Task: give the experimental result for KI (at 2 MHz).
Answer: static permittivity 4.9